Values from experiment

composition, source, defect level above the valence band [eV]
"GaN (acceptor, second of four Zn levels, for Zn)", measured, 0.65
"GaAs (acceptor, substitutional, for Fe, 218 K)", measured, 0.6
"InAs (F-43m, zincblende, shallow acceptor, for Zn)", measured, 0.01
"Si (acceptor, for Ga)", measured, 0.073
"SiC (6H, boron-related deep center, for B)", measured, 0.58
"Si (bistable pair, second configuration, for Ni-Au pair)", measured, 0.48
"Si (bistable defect, one of two levels, for Au-Ni pair)", measured, 0.35
"ZnSe (copper centre, for Cu)", measured, 0.72